Reported measurements

Experiment gives Si (neutral donor, ionization energy, for P) a defect level below the conduction band of 45 meV.

Experiment gives GaP (neutral isoelectronic electron trap, approximate, for N) a defect level below the conduction band of 8 meV.